{"formula": "CdI2 (α, C6, 293 to 423 K)", "source": "experimental", "volume thermal expansion coefficient [10⁻⁶/K]": 107}
{"formula": "U (P42/mnm, beta, tetragonal, 935 to 1045 K)", "source": "experimental", "volume thermal expansion coefficient [10⁻⁶/K]": 51}
{"formula": "Sn (β (white tin, tetragonal), 273 K)", "source": "experimental", "volume thermal expansion coefficient [10⁻⁶/K]": 60}
{"formula": "Al2O3 (800 K)", "source": "experimental", "volume thermal expansion coefficient [10⁻⁶/K]": 26}
{"formula": "Al2O3 (corundum)", "source": "experimental", "volume thermal expansion coefficient [10⁻⁶/K]": 26}
{"formula": "MgO (periclase, 300 K)", "source": "experimental", "volume thermal expansion coefficient [10⁻⁶/K]": 31}
{"formula": "BaCl2 (mean over range, 293 to 423 K)", "source": "experimental", "volume thermal expansion coefficient [10⁻⁶/K]": 60}
{"formula": "Fe2SiO4 (600 K)", "source": "experimental", "volume thermal expansion coefficient [10⁻⁶/K]": 31}
{"formula": "K0.7Na0.3AlSi3O8 (hollandite-II, P-V-T fit extrapolated to zero pressure, V0=237.01 A3 fixed, 300 to 1700 K)", "source": "experimental", "volume thermal expansion coefficient [10⁻⁶/K]": 33}
{"formula": "Na (80 K)", "source": "experimental", "volume thermal expansion coefficient [10⁻⁶/K]": 114}
{"formula": "NaAlSi3O8 (low albite, 300 K)", "source": "experimental", "volume thermal expansion coefficient [10⁻⁶/K]": 23}
{"formula": "Mg2SiO4 (Fd-3m, spinel, in vacuum, from Grüneisen-theory fit to measured V/V0, 493 K)", "source": "experimental", "volume thermal expansion coefficient [10⁻⁶/K]": 21}